By experiment, one obtains for Ni (298 K) a volume thermal expansion coefficient of 43 10⁻⁶/K. By experiment, one obtains for SiO2 (amorphous, fused silica, 300 K) a volume thermal expansion coefficient of 1.6 10⁻⁶/K. Measurements on SiO2 (amorphous, fused silica, 1100 K) yield a volume thermal expansion coefficient of 1.4 10⁻⁶/K. Measurements on Fe2O3 (R-3c, hematite (corundum), 293 to 673 K) yield a volume thermal expansion coefficient of 24 10⁻⁶/K. Measurements on AlCl3 (C2/m, monoclinic, D0_15 type, 293 to 423 K) yield a volume thermal expansion coefficient of 60 10⁻⁶/K. By experiment, one obtains for Mg3Al2Si3O12 (Ia-3d, garnet, 300 K) a volume thermal expansion coefficient of 20 10⁻⁶/K. By experiment, one obtains for Y3Fe5O12 (Ia-3d, garnet, cubic, 293 K) a volume thermal expansion coefficient of 24 10⁻⁶/K. By experiment, one obtains for BaSO4 (Pnma, barite, 298 to 1158 K) a volume thermal expansion coefficient of 64 10⁻⁶/K. By experiment, one obtains for Pb a volume thermal expansion coefficient of 88 10⁻⁶/K. By experiment, one obtains for CaF2 a volume thermal expansion coefficient of 56 10⁻⁶/K. Measurements on H2O (ice, 73 K) yield a volume thermal expansion coefficient of 11 10⁻⁶/K. Measurements on Pb5(VO4)3Cl (P21/c, β, monoclinic apatite, 1073 to 1173 K) yield a volume thermal expansion coefficient of 444 10⁻⁶/K. Measurements on Os (three times linear coefficient) yield a volume thermal expansion coefficient of 14 10⁻⁶/K. By experiment, one obtains for FeS2 (Pa-3, pyrite) a volume thermal expansion coefficient of 34 10⁻⁶/K. Measurements on BaSO4 (194 to 294 K) yield a volume thermal expansion coefficient of 75 10⁻⁶/K. Measurements on Al2O3 (R-3c, corundum, 800 K) yield a volume thermal expansion coefficient of 26 10⁻⁶/K. By experiment, one obtains for Al0.5Ga0.5PO4 (C2221, powder, low-cristobalite) a volume thermal expansion coefficient of 72 10⁻⁶/K. Measurements on K0.835Na0.165AlSi3O8 (microcline, 1073 K) yield a volume thermal expansion coefficient of 23 10⁻⁶/K. By experiment, one obtains for Ca5(PO4)3F a volume thermal expansion coefficient of 29 10⁻⁶/K. By experiment, one obtains for ZnFe2O4 (Fd-3m, franklinite, zero-pressure intercept of linear fit to high-pressure data; thermocouple may under-read sample temperature) a volume thermal expansion coefficient of 27 10⁻⁶/K. Measurements on H2O (ice, 93 K) yield a volume thermal expansion coefficient of 30 10⁻⁶/K. Measurements on YAlO3 yield a volume thermal expansion coefficient of 25 10⁻⁶/K. By experiment, one obtains for Fe (solid at the melting point) a volume thermal expansion coefficient of 57 10⁻⁶/K. By experiment, one obtains for Al2O3 (1073 K) a volume thermal expansion coefficient of 27 10⁻⁶/K.